Laboratory data

By experiment, one obtains for (NH4)3VF6 (J2_1 or related type) a unit cell of a = 9.06 Å.
Measurements on SmTaO4 (monoclinic) yield a unit cell of a = 5.207 Å, b = 5.554 Å, c = 5.395 Å.
Measurements on Ca0.95Yb0.05F2.05 (Fm-3m, ceramic, fluorite) yield a unit cell of a = 5.469 Å.
Measurements on CsFe(SeO4)2(H2O)12 (Pa-3, α-alum, 15 K) yield a unit cell of a = 12.593 Å.
By experiment, one obtains for LaRu0.4Ni0.6O3 (powder, orthorhombic perovskite) a unit cell of a = 5.543 Å, b = 7.881 Å.
By experiment, one obtains for TbNi0.6Ge2 (CeNiSi2 type) a unit cell of a = 4.105 Å, b = 16.21 Å, c = 3.993 Å.
By experiment, one obtains for BaTi0.94Ce0.06O3 (powder, cubic) a unit cell of a = 4.03 Å.
By experiment, one obtains for AuSb2 (Pa-3, pyrite type (C2)) a unit cell of a = 6.656 Å.
Measurements on Ba(In0.5Re0.5)O3 ((NH4)3FeF6 type ordered perovskite) yield a unit cell of a = 8.258 Å.
By experiment, one obtains for TiAl3 (I4/mmm, D0_22, enlarged cell, a is sqrt2 times conventional) a unit cell of a = 5.436 Å.
Measurements on La2CaB10O19 yield a unit cell of a = 11.056 Å.
Measurements on Ba(Sn0.72Pb0.28)3 (P63/mmc, Ni3Sn type) yield a unit cell of a = 7.261 Å, c = 5.565 Å.